Laboratory data

formula	standard entropy (lab-measured) [J/(mol K)]
LaS (cubic, 298 K)	73
Ca(NO3)2(H2O)4 (298 K)	375
As (R-3m, α, 298 K)	36
CsPu2Cl7 (derived from reaction data, 298.15 K)	424
TiC (298 K)	24
TiO2 (298 K)	52
Fe2B	57
Na2HPO4(H2O)7 (298.15 K)	435